{"formula": "SrO (Fm-3m, NaCl type)", "source": "measured", "unit cell": "a = 5.161 Å"}
{"formula": "NdN (Fm-3m, NaCl type)", "source": "measured", "unit cell": "a = 5.14 Å"}
{"formula": "Ti2AlN (H phase, 673 K)", "source": "measured", "unit cell": "a = 2.999 Å"}
{"formula": "La2O3 (P-3m1, hexagonal)", "source": "measured", "unit cell": "a = 3.937 Å, c = 6.13 Å"}
{"formula": "Se (β-cubic)", "source": "measured", "unit cell": "a = 5.75 Å"}
{"formula": "Zn0.96V0.04O (powder, wurtzite)", "source": "measured", "unit cell": "c = 5.188 Å"}
{"formula": "CaAl2Ge1.5 (powder, cubic β phase)", "source": "measured", "unit cell": "a = 7.15 Å"}
{"formula": "Ba0.995La0.00333TiO3 (P4mm, powder, tetragonal perovskite)", "source": "measured", "unit cell": "a = 4 Å, c = 4.021 Å"}
{"formula": "BiMnO3 (powder, distorted perovskite, pseudotriclinic perovskite subcell, Z = 1, high-pressure synthesised, 300 K)", "source": "measured", "unit cell": "c = 3.95 Å"}
{"formula": "Cr2O3 (R-3c, corundum)", "source": "measured", "unit cell": "a = 4.952 Å, c = 13.599 Å"}
{"formula": "CdSe (hexagonal, point group 6mm)", "source": "measured", "unit cell": "c = 7.015 Å"}
{"formula": "Tl2Ba2CuO6 (ceramic, 2021, orthorhombic, non-superconducting sample, superlattice ignored, 298 K)", "source": "measured", "unit cell": "a = 5.445 Å, b = 5.492 Å, c = 23.172 Å"}